formula, source, refractive index
"Al(OH)Si2O5(H2O)2 (at 589 nm, middle principal value)", experimental, 1.588
"B2O3 (amorphous, glass)", experimental, 1.45
"Pb5(CrO4)2(PO4)2(H2O) (P21/m, at 589 nm, embreyite, greatest principal value)", experimental, 2.36
"Ge (at 2153 nm, 300 K)", experimental, 4.092
Au (at 580 nm), experimental, 0.415
"BaF2 (Fm-3m, at 1013.98 nm, fluorite)", experimental, 1.4685
"Ca(UO2)2(PO4)2(H2O)10 (at 589 nm, autunite, least principal value)", experimental, 1.553
"ZnS (at 633 nm, cubic, bulk, mean index)", experimental, 2.35
"(NH4)2Fe(SO4)2(H2O)6 (monoclinic, red light, middle principal value)", experimental, 1.487
"RbH2PO4 (at 624.5 nm, in the basal plane)", experimental, 1.5056
"NiSeO4(H2O)6 (at 589 nm, in the basal plane, 298 K)", experimental, 1.5393
"CuTeO3(H2O)2 (P212121, at 589 nm, teineite, least principal value)", experimental, 1.767
GaAs (at 488 nm), experimental, 4.392
"Cu2ZnSnS4 (at 590.4 nm, 300 K)", experimental, 2.817
"CaSiO3 (P21, at 589 nm, parawollastonite, least principal value)", experimental, 1.618
"BeAl2O4 (at 633 nm, Cr-doped, along b)", experimental, 1.747
"KI (at 546.1 nm, 296 K)", experimental, 1.6715
"Pu(SO4)2(H2O)4 (at 589 nm, middle principal value)", experimental, 1.644
Ge (at 15000 nm), experimental, 4
"Ta (at 561 nm, bulk)", experimental, 2.47
"BeAl2O4 (Pnma, chrysoberyl, approximate average for gem material)", experimental, 1.75
LiNbO3 (in the basal plane), experimental, 2.234
"Mn3Al2Si3O12 (at 589 nm, spessartine garnet, natural gem)", experimental, 1.8
"CaNb2O6 (at 589 nm, fersmite, natural mineral, about 6 wt% rare-earth oxides and 2 wt% TiO2, least principal value)", experimental, 2.07
"Al2SiO5 (sillimanite, average over directions)", experimental, 1.65
"NaNO2 (at 435.8 nm, along a)", experimental, 1.3531
"TiO2 (at 589 nm, rutile, synthetic, greatest principal value)", experimental, 2.897
Lu2Si2O7 (Ce-doped), experimental, 1.74
"MoS2 (monolayer, at 410 nm)", experimental, 2.6189
"NH4H2AsO4 (I-42d, at 656 nm, tetragonal, along c)", experimental, 1.5186
"NaAl3(PO4)2(OH)4 (brazilianite, single value for birefringent gem)", experimental, 1.6
"CaMgSi2O6 (at 589 nm, diopside, anisotropic crystal)", experimental, 1.67